Task: give the experimental result for Ti4AlN3 (average over a and c axes).
Answer: linear thermal expansion coefficient 8.3 10⁻⁶/K

Task: give the experimental result for Al2O3 (along c).
Answer: linear thermal expansion coefficient 9.5 10⁻⁶/K

Q: What linear thermal expansion coefficient has been measured for Ni (573 K)?
A: 15.9 10⁻⁶/K.

Task: give the experimental result for Rb.
Answer: linear thermal expansion coefficient 86.2 10⁻⁶/K

Task: give the experimental result for Ti2AlC (average over a and c axes).
Answer: linear thermal expansion coefficient 8.1 10⁻⁶/K

Q: What linear thermal expansion coefficient has been measured for LiNbO3 (along c)?
A: 2 10⁻⁶/K.

Task: give the experimental result for Cd (293 K).
Answer: linear thermal expansion coefficient 31.3 10⁻⁶/K

Task: give the experimental result for Pb.
Answer: linear thermal expansion coefficient 30 10⁻⁶/K

Task: give the experimental result for Se (amorphous, melted and cast, 113 to 273 K).
Answer: linear thermal expansion coefficient 37.3 10⁻⁶/K

Task: give the experimental result for MgAl2O4 (Fd-3m, ceramic, spinel, 293 to 573 K).
Answer: linear thermal expansion coefficient 6.72 10⁻⁶/K

Q: What linear thermal expansion coefficient has been measured for Zr (773 K)?
A: 8.3 10⁻⁶/K.

Task: give the experimental result for La2NiO4 (K2NiF4 type, approximate value, oxygen-excess La2NiO4+delta).
Answer: linear thermal expansion coefficient 12 10⁻⁶/K

Task: give the experimental result for Ti2AlN (average over a and c axes).
Answer: linear thermal expansion coefficient 8.1 10⁻⁶/K

Q: What linear thermal expansion coefficient has been measured for Al0.8Ga0.2PO4 (powder, low-cristobalite, along b)?
A: 20.3 10⁻⁶/K.

Q: What linear thermal expansion coefficient has been measured for BeO (ceramic, 99.5% pure substrate, density 2.88 g/cm3, 298 to 1173 K)?
A: 8.7 10⁻⁶/K.

Task: give the experimental result for BeO (ceramic, typical value).
Answer: linear thermal expansion coefficient 8 10⁻⁶/K

Q: What linear thermal expansion coefficient has been measured for Cu (99.95% Cu, 293 to 373 K)?
A: 16.8 10⁻⁶/K.

Q: What linear thermal expansion coefficient has been measured for SiO2 (amorphous, fused silica, Ambersil T01E)?
A: 0.5 10⁻⁶/K.

Q: What linear thermal expansion coefficient has been measured for TiO2 (polycrystal, 298 to 1273 K)?
A: 8.83 10⁻⁶/K.

Task: give the experimental result for Cd (linear, one third of volume coefficient, 500 K).
Answer: linear thermal expansion coefficient 38.4 10⁻⁶/K

Task: give the experimental result for Al2O3 (ceramic, 99% alumina, 298 to 773 K).
Answer: linear thermal expansion coefficient 7.4 10⁻⁶/K

Q: What linear thermal expansion coefficient has been measured for Fe (173 to 223 K)?
A: 9.85 10⁻⁶/K.

Task: give the experimental result for Fe (Im-3m, bcc (δ), 1665 to 1809 K).
Answer: linear thermal expansion coefficient 16.5 10⁻⁶/K

Task: give the experimental result for Be (polycrystal, vacuum hot pressed, 293 K).
Answer: linear thermal expansion coefficient 11.3 10⁻⁶/K

Q: What linear thermal expansion coefficient has been measured for SiO2 (in the basal plane, 293 K)?
A: 13.1 10⁻⁶/K.

Task: give the experimental result for ZnO (hexagonal, 298 to 773 K).
Answer: linear thermal expansion coefficient 5.9 10⁻⁶/K

Task: give the experimental result for TiC (293 to 2273 K).
Answer: linear thermal expansion coefficient 10.2 10⁻⁶/K

Q: What linear thermal expansion coefficient has been measured for Cu (233 to 313 K)?
A: 17 10⁻⁶/K.

Q: What linear thermal expansion coefficient has been measured for UO2 (ceramic, pellets, 295 to 1275 K)?
A: 11 10⁻⁶/K.

Task: give the experimental result for Sn (Fd-3m, α, diamond).
Answer: linear thermal expansion coefficient 5.4 10⁻⁶/K

Task: give the experimental result for TiN (cubic).
Answer: linear thermal expansion coefficient 6.61 10⁻⁶/K

Q: What linear thermal expansion coefficient has been measured for Al2TiO5 (orthorhombic, along c)?
A: -1.4 10⁻⁶/K.